CdGa₂S₂Se₂ exhibits a band gap of about 2.67 eV. For Cu₃TbS₃, Eg = 1.62 eV. Pb₉As₄S₁₅ is known to have a band gap of around 1.6 eV. NbS₃ (P21/m) is a narrow-gap material with a band gap of 0.38 eV.